Laboratory data

H2O2 (solid, solid, given as specific gravity) by measurement -> density 1.71 g/cm³
PbCl2 by measurement -> density 5.99 g/cm³
Pb4As2S6ICl (mutnovskite, calculated from X-ray cell) by measurement -> density 6.177 g/cm³
NH4MnCl3 (Pm-3m, cubic perovskite, 298 K) by measurement -> density 2.29 g/cm³